By experiment, one obtains for Si (L1 (2s), for Si) a core-level binding energy of 148.7 eV. Measurements on Yb (3d5/2, for Yb) yield a core-level binding energy of 1528 eV.